Experimental results

Experiments find that Dy3Al5O12 (Ia-3d, garnet) has a unit cell of a = 12.06 Å.
Experiments find that Cu2SnS3 (monoclinic, superstructure cell, unique axis a, 300 K) has a unit cell of a = 23.1 Å.
Experiments find that Bi2Sr2CuO6 (I4/mmm, pseudo-tetragonal cell) has a unit cell of c = 24.4 Å.
Experiments find that MgSiO3 (enstatite, orthorhombic) has a unit cell of a = 8.829 Å, b = 18.22 Å, c = 5.192 Å.
Experiment gives HgIn2Te4 (I-4, defect chalcopyrite, 298 K) a unit cell of a = 6.186 Å, c = 12.37 Å.
Experiments find that PbF2 (Fm-3m, β, C1 (fluorite type), 520 K) has a unit cell of a = 5.935 Å.
Experiments find that KGd(WO4)2 (wolframite type) has a unit cell of a = 10.65 Å, b = 10.37 Å, c = 7.582 Å.
Experiments find that Cu2ZnSn(S0.25Se0.75)4 (film) has a unit cell of a = 5.622 Å, c = 11.216 Å.
Experiment gives CaY2S4 (MnY2S4 type, high-temperature modification) a unit cell of a = 12.9 Å, b = 13.17 Å, c = 3.87 Å.
Experiments find that Co3Sn2 (P63/mmc, NiAs type, composition may deviate from nominal) has a unit cell of a = 4.1 Å, c = 5.16 Å.
Experiments find that MgMn2O4 (powder, tetragonal spinel) has a unit cell of c = 9.31 Å.
Experiment gives In3Y (300 K) a unit cell of a = 4.594 Å.
Experiments find that MgF2 (tetragonal) has a unit cell of a = 4.621 Å.
Experiments find that TbCo3B2 (P6/mmm, 298 K) has a unit cell of a = 5.053 Å.
Experiment gives Pb3NiNb2O9 (perovskite, 298 K) a unit cell of a = 4.03 Å.
Experiments find that Al2La (Fd-3m, C15 (Cu2Mg type)) has a unit cell of a = 8.16 Å.
Experiments find that NbCl4F (triclinic cell) has a unit cell of a = 12.01 Å, b = 13.36 Å, c = 8.13 Å.
Experiments find that ZrV2 (P63/mmc, C14) has a unit cell of a = 5.28 Å, c = 8.66 Å.
Experiment gives La0.4Pr0.4Sr0.2In0.8Mg0.2O2.8 (powder, orthorhombic GdFeO3 type) a unit cell of a = 5.704 Å.
Experiments find that Li2TiO3 (ceramic, β, biphasic sample, nominal 50 mol% Li2TiO3 in Li4SiO4) has a unit cell of a = 5.072 Å, b = 8.771 Å, c = 9.747 Å.
Experiment gives Cu3GdS3 (monoclinic) a unit cell of a = 6.39 Å, b = 6.78 Å, c = 7.07 Å.
Experiments find that AlPO4(H2O)2 (metavariscite, P21/n setting) has a unit cell of a = 5.178 Å, b = 9.514 Å, c = 8.454 Å.
Experiment gives Tl2Ge2S5 (monoclinic) a unit cell of a = 15 Å.
Experiment gives NpOF3 (R-3m) a unit cell of a = 4.185 Å, c = 15.799 Å.
Experiments find that Rb2KAlF6 (Fm-3m, elpasolite, 293 K) has a unit cell of a = 8.689 Å.
Experiment gives KHS (Fm-3m, B1, high-temperature phase above 170 C) a unit cell of a = 6.68 Å.
Experiment gives Tl0.374Rb0.374Fe1.764Se2 (I4/mmm, powder, I4/mmm 122 phase, along a, 550 K) a unit cell of a = 3.923 Å.
Experiment gives Ag2S (monoclinic) a unit cell of a = 4.2 Å, b = 6.93 Å, c = 9.5 Å.
Experiment gives CeCu2Si2 (I4/mmm, powder, ThCr2Si2 type, 300 K) a unit cell of a = 4.1 Å, c = 9.924 Å.
Experiment gives CeOs4As12 (Im-3, filled skutterudite) a unit cell of a = 8.525 Å.
Experiment gives KYbSiS4 (monoclinic) a unit cell of c = 8.57 Å.
Experiment gives Hg4GeS6 (low-temperature, monoclinic) a unit cell of b = 7.168 Å.